Reported measurements

[lab-measured] CaO: band gap = 6.5 eV
[lab-measured] Nd4InSbSe9 (tetragonal): band gap = 1.57 eV
[lab-measured] AlSb (polycrystal, linear extrapolation to 0 K, 0 K): band gap = 1.67 eV
[lab-measured] C (Fd-3m, diamond, indirect, 300 K): band gap = 5.6 eV
[lab-measured] GaAs (F-43m, zincblende, 300 K): band gap = 1.43 eV
[lab-measured] PbTe: band gap = 0.34 eV
[lab-measured] LiInSe2: band gap = 2.86 eV
[lab-measured] ZrO2 (cubic, direct): band gap = 6.1 eV
[lab-measured] HfSe2 (n-type): band gap = 1.13 eV
[lab-measured] InP (cubic, direct): band gap = 1.35 eV
[lab-measured] ZnSiAs2: band gap = 1.75 eV
[lab-measured] CsMoO3(IO3) (Pna21, approximate): band gap = 3.1 eV
[lab-measured] GeSe (orthorhombic): band gap = 1.16 eV
[lab-measured] Na2IrO3 (Mott gap, approximate): band gap = 0.42 eV
[lab-measured] GaAs (polycrystal, direct, n = 5e16 to 2.5e18 cm-3, photoconductivity, 210 K): band gap = 1.42 eV
[lab-measured] CuInSe2 (n-type, from absorption edge, photoacoustic spectroscopy, 298 K): band gap = 1.01 eV
[lab-measured] Si (crystalline silicon, 298 K): band gap = 1.12 eV
[lab-measured] Fe2O3 (R-3c, hematite (α)): band gap = 2.02 eV
[lab-measured] AlSb (300 K): band gap = 1.6 eV
[lab-measured] BaHgSnS4 (β, orthorhombic): band gap = 2.77 eV
[lab-measured] Pb3O4 (diffuse reflectance spectroscopy): band gap = 2.1 eV
[lab-measured] InP: band gap = 1.41 eV
[lab-measured] PbTe (Fm-3m, NaCl type): band gap = 0.35 eV
[lab-measured] CuInSe2 (chalcopyrite, direct, approximate): band gap = 1.0 eV
[lab-measured] AlSb (indirect, low temperature): band gap = 1.65 eV
[lab-measured] ZnSnP2 (I-42d, chalcopyrite, 298 K): band gap = 1.45 eV
[lab-measured] Bi0.64Sb1.36Te3 (film, 6 nm thick film, uncertainty 0.10 eV, scanning tunnelling spectroscopy): band gap = 0.15 eV
[lab-measured] CuFeO2 (delafossite): band gap = 1.5 eV
[lab-measured] GaN: band gap = 3.44 eV
[lab-measured] SiC (6H, indirect; same value listed for 0 K and room temperature): band gap = 3.03 eV
[lab-measured] SiC (one of two polymorphs, 298 K): band gap = 2.86 eV
[lab-measured] InAs (direct, E(0) from fit to temperature dependence, photoluminescence, 0 K): band gap = 0.42 eV